Values from experiment

Task: give the experimental result for TaSe3 (monoclinic).
Answer: monoclinic angle β 106.36 °

Q: What monoclinic angle β has been measured for NdTaO4 (M (monoclinic))?
A: 95.7 °.

Q: What monoclinic angle β has been measured for Tb2O3 (B-type (monoclinic))?
A: 100.2 °.

Q: What monoclinic angle β has been measured for LiTa3O8 (lithiowodginite)?
A: 91.07 °.

Q: What monoclinic angle β has been measured for (NH4)2UO2(SO4)2(H2O)2 (from crystal morphology)?
A: 102 °.

Q: What monoclinic angle β has been measured for Y0.56Yb0.44NiO3 (powder, monoclinic perovskite, 295 K)?
A: 90.104 °.

Task: give the experimental result for NiTi (monoclinic 2H martensite).
Answer: monoclinic angle β 96.8 °

Q: What monoclinic angle β has been measured for Na2CO3 (δ, lock-in phase supercell, P21/n setting, 110 K)?
A: 119.01 °.

Task: give the experimental result for Li3TaO4 (α (high-temperature)).
Answer: monoclinic angle β 103.53 °

Q: What monoclinic angle β has been measured for BaBiO3 (monoclinic, approximate, I2/m setting, 298 K)?
A: 90.2 °.

Task: give the experimental result for Al3Cu4 (ζ2).
Answer: monoclinic angle β 90.63 °

Task: give the experimental result for GdCa4O(BO3)3.
Answer: monoclinic angle β 101.27 °

Task: give the experimental result for Tl8GeTe5 (monoclinic).
Answer: monoclinic angle β 124.01 °

Q: What monoclinic angle β has been measured for Tl4SiS4 (monoclinic)?
A: 112.8 °.

Q: What monoclinic angle β has been measured for BaMnFeF7 (BaMnFeF7 type)?
A: 94.67 °.

Task: give the experimental result for Ba6Gd2Al4O15 (monoclinic).
Answer: monoclinic angle β 91.4 °

Task: give the experimental result for NO2ClO4 (solid).
Answer: monoclinic angle β 112.1 °

Q: What monoclinic angle β has been measured for Pr2(SO4)3(H2O)8 (monoclinic)?
A: 102.8 °.

Task: give the experimental result for Sr2YRuO6 (rock-salt-ordered double perovskite).
Answer: monoclinic angle β 90.21 °

Q: What monoclinic angle β has been measured for FePO4 (powder, monoclinic P21/n)?
A: 95.81 °.

Q: What monoclinic angle β has been measured for Cs3GaAs2 (monoclinic)?
A: 99.225 °.

Q: What monoclinic angle β has been measured for Tb2(OH)4SO4 (powder)?
A: 99.217 °.

Task: give the experimental result for Cs(VO)(H2O)Ga(PO4)2.
Answer: monoclinic angle β 105.09 °

Task: give the experimental result for BaBiO3 (type 1 polymorph, monoclinic I2/m, synthesized or heat treated below 800 C, 298 K).
Answer: monoclinic angle β 90.169 °

Q: What monoclinic angle β has been measured for AsS (realgar)?
A: 106.4 °.

Task: give the experimental result for Na2Cu(CO3)2(H2O)3 (chalconatronite).
Answer: monoclinic angle β 91.92 °

Q: What monoclinic angle β has been measured for MnCl2(H2O)2 (monoclinic, CoCl2·2H2O type, 298 K)?
A: 98.67 °.

Q: What monoclinic angle β has been measured for La0.9Eu0.05Y0.05(BO2)3 (powder, α, monoclinic)?
A: 93.519 °.

Q: What monoclinic angle β has been measured for CaMgSi2O6 (diopside)?
A: 105.79 °.

Task: give the experimental result for Hg3Te2BrI (monoclinic).
Answer: monoclinic angle β 90.12 °

Q: What monoclinic angle β has been measured for Na7.23Ag0.77Ge4Se10 (monoclinic)?
A: 105.76 °.

Task: give the experimental result for CsMoP2O7.
Answer: monoclinic angle β 104.77 °